Values from experiment

## FeMn(PO4)O (stanekite)
Experimental results
monoclinic angle β: 105.93 °

## Nd2O2SO4 (powder)
Experimental results
monoclinic angle β: 107.13 °

## W20O58 (powder, spark plasma sintered)
Experimental results
monoclinic angle β: 85.36 °

## Pu (β, monoclinic, 463 K)
Experimental results
monoclinic angle β: 92.13 °

## Ta6S
Experimental results
monoclinic angle β: 118.01 °

## (N2S2SeCl)(AlCl4) (P21/n setting)
Experimental results
monoclinic angle β: 92.65 °

## Mg(UO2)2(PO4)2(H2O)10 (saleeite)
Experimental results
monoclinic angle β: 135.17 °

## Na9Sb(Ge2S6)2 (monoclinic)
Experimental results
monoclinic angle β: 106.59 °

## CuFe2(SO4)4(H2O)6 (ransomite)
Experimental results
monoclinic angle β: 93.02 °

## K2H2P2O7(H2O)0.5
Experimental results
monoclinic angle β: 120.9 °

## MnTiTa2O8 (titanowodginite)
Experimental results
monoclinic angle β: 90.32 °

## Mg(NH2BH3)2(NH3) (monoclinic)
Experimental results
monoclinic angle β: 94.074 °